Laboratory data

composition	Néel temperature (experimental) [K]
Sr2Mn3Sb2O2 (Mn2 sublattice (Mn-Sb layers))	300
UPt3 (onset of tiny-moment order)	5
(N2H5)2Mn(SO4)2 (powder)	2.1
CrUO4 (Pbcn, orthorhombic Pbcn)	44